H2O (ice) by measurement -> heat of fusion 6 kJ/mol
Tm by measurement -> heat of fusion 17 kJ/mol
Ru by measurement -> heat of fusion 39 kJ/mol
Ge (cr) by measurement -> heat of fusion 37 kJ/mol
Cd0.25Mg0.75 by measurement -> heat of fusion 6.9 kJ/mol
Hg (solid) by measurement -> heat of fusion 2.3 kJ/mol
SbI3 by measurement -> heat of fusion 23 kJ/mol
CsI by measurement -> heat of fusion 26 kJ/mol
ReF7 (I) by measurement -> heat of fusion 7.5 kJ/mol
H2SeO4 by measurement -> heat of fusion 14 kJ/mol
Au by measurement -> heat of fusion 13 kJ/mol
CdI2 by measurement -> heat of fusion 15 kJ/mol
NaPO3 by measurement -> heat of fusion 27 kJ/mol
Ga2Te3 by measurement -> heat of fusion 79 kJ/mol
Cr by measurement -> heat of fusion 20 kJ/mol
CaCl2 by measurement -> heat of fusion 29 kJ/mol
CaSi by measurement -> heat of fusion 69 kJ/mol
Zn by measurement -> heat of fusion 7.1 kJ/mol
Mg3Bi2 by measurement -> heat of fusion 106 kJ/mol
BF3 by measurement -> heat of fusion 4.2 kJ/mol
HBr (cubic) by measurement -> heat of fusion 2.4 kJ/mol
Ba(PO3)2 by measurement -> heat of fusion 57 kJ/mol
LiOH by measurement -> heat of fusion 21 kJ/mol
Mg(NO3)2(H2O)6 (congruent melting) by measurement -> heat of fusion 41 kJ/mol
U (cubic) by measurement -> heat of fusion 8.5 kJ/mol
KCl by measurement -> heat of fusion 26 kJ/mol
Ti by measurement -> heat of fusion 16 kJ/mol
Mg (hcp) by measurement -> heat of fusion 9 kJ/mol
Ge by measurement -> heat of fusion 34 kJ/mol
Ca by measurement -> heat of fusion 8.5 kJ/mol
Li2WO4 (R-3, trigonal) by measurement -> heat of fusion 28 kJ/mol
K2B4O7 by measurement -> heat of fusion 104 kJ/mol